Measured properties

composition	transition pressure (measured) [GPa]
Yb (Fm-3m, cF4-Cu, to hP3-Nd type, 298 K)	98
Mg2SiO4 (β (modified spinel), to γ (spinel), 1473 K)	19
ZnTe (F-43m, powder, zincblende, to high-pressure phase I (hexagonal cell), on compression, quasihydrostatic, 298 K)	9.6
Fe (to hexagonal ε-Fe, approximate)	12